{"formula": "Ta55Rh45 (amorphous, metallic glass)", "source": "measured", "electron–phonon coupling constant": 0.6}
{"formula": "Cu (film, epitaxial nanometric films)", "source": "measured", "electron–phonon coupling constant": 0.093}
{"formula": "Zr70Pd30 (amorphous, Coulomb pseudopotential taken as 0.13, McMillan)", "source": "measured", "electron–phonon coupling constant": 0.61}
{"formula": "NbC", "source": "measured", "electron–phonon coupling constant": 0.61}